formula & method & formation enthalpy [kcal/mol] \\
\hline
TiB2 (P6/mmm, C32, hexagonal) & experiment & -71 \\
MnCl2(H2O)4 (298 K) & experiment & -407 \\